## Pd (Fm-3m, A1, heat of sublimation at 298 K, 298 K)
Lab-measured results
cohesive energy: 90 kcal/mol

## NaBr (Fm-3m, rock-salt)
Lab-measured results
cohesive energy: 138.6 kcal/mol

## Ru (enthalpy of formation of gaseous atoms at 298 K, 298 K)
Lab-measured results
cohesive energy: 155.5 kcal/mol

## Cu (sublimation enthalpy at 298 K, 298 K)
Lab-measured results
cohesive energy: 81.5 kcal/mol

## CsBr
Lab-measured results
cohesive energy: 141.9 kcal/mol

## Na2O (experimental atomization energy per formula unit)
Lab-measured results
cohesive energy: 210.3 kcal/mol

## Ga (orthorhombic, enthalpy of atomization, 298 K)
Lab-measured results
cohesive energy: 69 kcal/mol

## K (atomization enthalpy from standard state)
Lab-measured results
cohesive energy: 21.3 kcal/mol

## Po (atomisation enthalpy at 300 K, 300 K)
Lab-measured results
cohesive energy: 35 kcal/mol

## Ge (atomisation enthalpy at 300 K, 300 K)
Lab-measured results
cohesive energy: 90 kcal/mol

## Sm (heat of formation of gaseous atoms)
Lab-measured results
cohesive energy: 50 kcal/mol

## Pt
Lab-measured results
cohesive energy: 134.8 kcal/mol